Values from experiment

| formula | hole mass [m_e], experimental |
|---|---|
| Si (4.2 K) | 0.56 |
| InAs (density-of-states) | 0.4 |
| Si (Fd-3m, diamond, light holes, 4 K) | 0.16 |
| AgBr (longitudinal, 4.2 K) | 1.79 |
| PbS (lightly doped, 300 K) | 0.25 |
| PbTe (band curvature mass of one valley, longitudinal, 298 K) | 0.27 |
| CdTe (zincblende, approximate, heavy holes, 300 K) | 0.8 |
| HgTe (approximate, bulk, heavy holes) | 0.4 |
| PbSe (p-type, band edge, L-point ellipsoid, transverse, 1.2 to 4.2 K) | 0.034 |
| InAs (band edge, heavy holes) | 0.35 |
| Sb2Te3 (300 K) | 0.34 |
| GaSb (lightly doped, 300 K) | 0.39 |
| Ge (Fd-3m, diamond, averaged, light holes) | 0.043 |
| CdTe (F-43m, zincblende, along [111], heavy holes) | 1.11 |
| Ga0.47In0.53As (zincblende, light holes) | 0.05 |
| In2Te3 (F-43m, α, cubic) | 1.1 |